formula, source, Schottky barrier for electrons [eV]
"Ga2O3 (C2/m, (-201) face, β, after 10^8 switching cycles, with PdCoO2)", lab-measured, 1.78
"GaAs (n-type, no heat treatment, ideality 1.01, with Au)", lab-measured, 0.85
"GaSb (n-type; average where reported values spread, with In, 300 K)", lab-measured, 0.6
"Si ((111) face, n-type, epitaxial type B, 7-fold interface, with NiSi2)", lab-measured, 0.79
"GaN (film, n-type, unintentionally doped, approximate value, with Pt)", lab-measured, 1
"GaAs ((100) face, n-type, CE surface, with Au, 300 K)", lab-measured, 0.82
"Si (n-type, with Mn11Si19)", lab-measured, 0.72
"CdSe (n-type, highest reported value, with Cu, 300 K)", lab-measured, 0.33
"Si ((110) face, n-type, (110) silicide, 7-fold coordinated interface, with NiSi2)", lab-measured, 0.65
"CdS (n-type, in hydrogen atmosphere, with Rh)", lab-measured, 0.75
"Si ((100) face, uniform epitaxial NiSi2, with NiSi2)", lab-measured, 0.49
"GaP (n-type, with Mo, 300 K)", lab-measured, 1.13
"GaP (with Pt, 300 K)", lab-measured, 1.45
"GaAs (n-type, 0.4 ML Ga interlayer, with Sb)", lab-measured, 0.88
"Si (n-type Si, type A interface, with NiSi2)", lab-measured, 0.64
InSb (with Au), lab-measured, 0.17
"SiC ((0001) face, 6H, n-type, not corrected for image-force lowering, with Cu)", lab-measured, 1.12
"PbO (n-type, with In, 300 K)", lab-measured, 0.93
"GaAs (co-sputtered contact, with WSi)", lab-measured, 0.76
"Si (n-type, chemically treated surface, with Au)", lab-measured, 0.78
"SiC (P63mc, (0001) face, 4H, as deposited, with Ti0.58W0.42)", lab-measured, 1.23
"GaAs (n-type, with NiAs)", lab-measured, 0.73
"Si (n-type Si, about 0.5 ohm cm, with Cu)", lab-measured, 0.75
"Si (amorphous, film, hydrogenated a-Si:H, undoped, thermionic emission analysis, with Pd)", lab-measured, 0.9